For CeSi, the band gap is zero. LaPtSi has no band gap: it is a metal.